Experimental results

Bi2S3 (Sb2S3 type, along c, 90 K) | experimental | electronic permittivity 16
CdTe (F-43m, zincblende) | experimental | electronic permittivity 7.18
Na0.65Ca0.35Al1.35Si2.65O8 (plagioclase, at optical frequencies, natural sample) | experimental | electronic permittivity 2.41
BaF2 (Fm-3m, fluorite, 80 K) | experimental | electronic permittivity 2.157
Pb0.61Sn0.39Te (8e+17 carriers per cm³, p-type, 300 K) | experimental | electronic permittivity 50
GaSb (F-43m, zinc blende, 300 K) | experimental | electronic permittivity 14.44
Al0.15Ga0.85N (film, in the basal plane) | experimental | electronic permittivity 4.98
As (amorphous, from low-frequency refractive index) | experimental | electronic permittivity 14.2
Sn (Fd-3m, α) | experimental | electronic permittivity 20
PbS (298 K) | experimental | electronic permittivity 17.2
SrSe | experimental | electronic permittivity 4.24
Sb2S3 (along c, 320 K) | experimental | electronic permittivity 9.5